{"formula": "Li3GaN2 (Ia-3, Li3AlN2 type, optical absorbance and photoacoustic, 298 K)", "source": "lab-measured", "optical gap [eV]": 4.15}
{"formula": "ZnS (powder, direct, Tauc extrapolation, commercial bulk powder, 33 nm crystallites, diffuse reflectance UV-Vis)", "source": "lab-measured", "optical gap [eV]": 3.6}
{"formula": "SnS (film, orthorhombic, Ag-doped, thermally evaporated)", "source": "lab-measured", "optical gap [eV]": 1.29}
{"formula": "Bi2S3 (film, RF-sputtered at 200 C, Tauc plot)", "source": "lab-measured", "optical gap [eV]": 1.13}
{"formula": "BaSnO3 (Pm-3m, cubic perovskite, indirect, approximate)", "source": "lab-measured", "optical gap [eV]": 3.0}
{"formula": "Zn0.5Mg0.5Ga2O4 (spinel, direct, from α² plot, melt-grown, optical absorption, 298 K)", "source": "lab-measured", "optical gap [eV]": 4.75}
{"formula": "Si (amorphous, film, approximate value)", "source": "lab-measured", "optical gap [eV]": 1.8}
{"formula": "CdTe (F-43m, film, zinc blende, direct, optical transmittance)", "source": "lab-measured", "optical gap [eV]": 1.4}
{"formula": "CuGaO2 (film, sol-gel film annealed at 800 C in N2, optical transmission)", "source": "lab-measured", "optical gap [eV]": 3.6}
{"formula": "Sb2S3 (bulk, from (alpha h nu)^1/2 plot, optical absorption)", "source": "lab-measured", "optical gap [eV]": 1.73}
{"formula": "TiO2 (amorphous, film, direct Tauc plot, as-deposited at 300 °C on glass, Tauc plot)", "source": "lab-measured", "optical gap [eV]": 3.34}
{"formula": "ZnO (approximate one-photon absorption edge, in 42 kG magnetic field, 4.2 K)", "source": "lab-measured", "optical gap [eV]": 3.5}
{"formula": "BiOI (powder, microplates, made in water)", "source": "lab-measured", "optical gap [eV]": 1.65}
{"formula": "Si (amorphous, film, hydrogenated (a-Si:H), 74 nm film on glass, ellipsometry)", "source": "lab-measured", "optical gap [eV]": 1.74}
{"formula": "GaAs (film, crystallized by annealing flash-evaporated amorphous film, approximate)", "source": "lab-measured", "optical gap [eV]": 1.4}
{"formula": "ZnO (film, SILAR film, highest precursor pH of series)", "source": "lab-measured", "optical gap [eV]": 3.09}
{"formula": "CdS (film, cubic, direct, electrodeposited polycrystalline film, optical transmission)", "source": "lab-measured", "optical gap [eV]": 2.41}
{"formula": "ZnSe (F-43m, zincblende, 297 K)", "source": "lab-measured", "optical gap [eV]": 2.67}
{"formula": "PbSe0.78Te0.22 (film, absorption edge, LPE layer on (100) BaF2, FTIR absorption, 298 K)", "source": "lab-measured", "optical gap [eV]": 0.28}
{"formula": "GaP (optical absorption edge, 300 K)", "source": "lab-measured", "optical gap [eV]": 2.24}
{"formula": "Cu2O (film, N-doped (Sample 1), Tauc-Lorentz fit, spectroscopic ellipsometry)", "source": "lab-measured", "optical gap [eV]": 2.17}
{"formula": "C60 (film, approximate absorption edge, optical absorption)", "source": "lab-measured", "optical gap [eV]": 1.6}
{"formula": "YbSe (Fm-3m, optical absorption)", "source": "lab-measured", "optical gap [eV]": 1.5}
{"formula": "VO2 (low-temperature, approximate, photoconductivity onset, 150 K)", "source": "lab-measured", "optical gap [eV]": 0.5}